Laboratory data

- Mg2Si5Al4O18 (Cccm, at 589 nm, cordierite, least principal value): refractive index (measured) 1.5